Measured properties

## HfO2
Measured results
formation enthalpy: -1140 kJ/mol

## CsNO3 (hexagonal)
Measured results
formation enthalpy: -495 kJ/mol